| composition | unit cell, measured |
|---|---|
| ZnI2 (I41/acd, tetragonal) | a = 12.32 Å, c = 23.56 Å |
| NaLuTiO4 (tetragonal) | a = 3.78 Å, c = 11.92 Å |
| Pb3UO6 (powder) | a = 13.719 Å, b = 12.351 Å, c = 8.213 Å |
| Mn23Pt12Ga11 (polycrystal) | a = 8.649 Å, c = 10.848 Å |
| NdCl3(H2O)6 (298 K) | b = 6.579 Å |
| Th3Si2 (P4/mbm, U3Si2 type) | a = 7.835 Å, c = 4.154 Å |
| Nd1.855Ce0.145CuO3.99 (ceramic, annealed 10 h in argon) | a = 3.947 Å, c = 12.085 Å |
| Zr0.954Y0.046O1.977 (film, tetragonal t, in multiphase coating annealed 100 h at 1300 C, 4.2 wt% yttria) | a = 3.603 Å, c = 5.174 Å |
| Cl (Cl type, solid, low temperature) | a = 6.24 Å, b = 4.48 Å, c = 8.26 Å |
| Y3Fe5O12 (cubic) | a = 12.376 Å |
| Nb0.6Rh0.4 (P42/mnm, D8_b) | a = 9.8 Å, c = 5.07 Å |
| BaSnO3 (cubic perovskite) | a = 4.116 Å |